Reported measurements

Researchers measured Ba0.5Sr0.5Nb2O6 (tetragonal tungsten bronze) and found that its ferroelectric Curie temperature is 130 °C. When Pb3MnNb2O9 (perovskite, relaxor, permittivity maximum) is measured, the ferroelectric Curie temperature is -120 °C.